Values from experiment

When C (amorphous, film, a-C, magnetron sputtered) is measured, the Young's modulus is 130 GPa. When Al (Fm-3m, fcc, average modulus) is measured, the Young's modulus is 68.9 GPa. When Mo (bcc) is measured, the Young's modulus is 336 GPa. Researchers measured Fe72.5Ga27.5 (Fm-3m, DO3, along [100]) and found that its Young's modulus is 19.35 GPa. Researchers measured Mg (hexagonal, 298 K) and found that its Young's modulus is 44.7 GPa. When SiC (whisker, along whisker axis) is measured, the Young's modulus is 450 GPa. Researchers measured Ca2SiO4 and found that its Young's modulus is 140 GPa. When Cu (polycrystal, annealed oxygen-free copper, dynamic modulus, 4 K) is measured, the Young's modulus is 138 GPa. Researchers measured SiC (ceramic, hot-pressed, typical value) and found that its Young's modulus is 430 GPa. When Au (cold rolled) is measured, the Young's modulus is 78.94 GPa. Researchers measured MoS2 (monolayer, from in-plane stiffness 180 N/m, uncertainty 100 GPa, in the basal plane) and found that its Young's modulus is 270 GPa. Researchers measured SiO2 (amorphous, synthetic fused silica) and found that its Young's modulus is 71.98 GPa.